Measurements on CrF4 (298 K) yield a formation enthalpy of -298 kcal/mol. Measurements on H2SeO3 yield a formation enthalpy of -120 kcal/mol. Measurements on PdF2 (298 K) yield a formation enthalpy of -102 kcal/mol. Measurements on TlBr (298 K) yield a formation enthalpy of -42 kcal/mol. Measurements on Nd2Zr2O7 (298 K) yield a formation enthalpy of -967 kcal/mol. Measurements on CeO2 (fluorite, 298 K) yield a formation enthalpy of -260 kcal/mol. By experiment, one obtains for KMnO4 a formation enthalpy of -195 kcal/mol. By experiment, one obtains for MnCO3 a formation enthalpy of -218 kcal/mol. Measurements on CaHAsO4(H2O) (298 K) yield a formation enthalpy of -410 kcal/mol. Measurements on MgNi2 (298 K) yield a formation enthalpy of -14 kcal/mol. Measurements on Bi2Te3 (rhombohedral, 298 K) yield a formation enthalpy of -19 kcal/mol. By experiment, one obtains for W2C (298 K) a formation enthalpy of -7.1 kcal/mol. By experiment, one obtains for CaAl2Si2O8 (anorthite, 298 K) a formation enthalpy of -1010 kcal/mol. Measurements on Na2HPO4(H2O)7 (298 K) yield a formation enthalpy of -913 kcal/mol. By experiment, one obtains for Ba(ClO3)2 (298 K) a formation enthalpy of -182 kcal/mol. Measurements on ZnI2 (298 K) yield a formation enthalpy of -50 kcal/mol. Measurements on ZrC (298 K) yield a formation enthalpy of -44 kcal/mol. Measurements on PbO (red, 298 K) yield a formation enthalpy of -52 kcal/mol. By experiment, one obtains for Ag2SO4 (298 K) a formation enthalpy of -170 kcal/mol. By experiment, one obtains for K2S4O6 (298 K) a formation enthalpy of -422 kcal/mol. By experiment, one obtains for ZnSe (derived from vapour pressures at 1060-1393 K, 298 K) a formation enthalpy of -47 kcal/mol. Measurements on FeAl2 (298 K) yield a formation enthalpy of -19 kcal/mol. Measurements on BaCO3 (298 K) yield a formation enthalpy of -285 kcal/mol. Measurements on Ag2CO3 (298 K) yield a formation enthalpy of -121 kcal/mol. By experiment, one obtains for FeO (nominal composition, nonstoichiometric oxide, 298 K) a formation enthalpy of -63 kcal/mol. Measurements on NaCN (I, cubic, 298 K) yield a formation enthalpy of -21 kcal/mol. Measurements on Sr3MgSi2O8 (298 K) yield a formation enthalpy of -1060 kcal/mol. Measurements on ZrC (Fm-3m, B1, 298 K) yield a formation enthalpy of -44 kcal/mol. Measurements on NaI (NaCl type, 298 K) yield a formation enthalpy of -69 kcal/mol. Measurements on ZrSi (Pnma, FeB type, 298 K) yield a formation enthalpy of -37 kcal/mol. By experiment, one obtains for CoSb3 (298 K) a formation enthalpy of -16 kcal/mol. Measurements on InN (P63mc, wurtzite, 298 K) yield a formation enthalpy of -4.6 kcal/mol.